{"formula": "Na0.5Bi0.5TiO3 (film, rhombohedral, at 1 kHz, PLD film on Pt/TiO2/SiO2/Si, 298 K)", "source": "lab-measured", "static permittivity": 1500}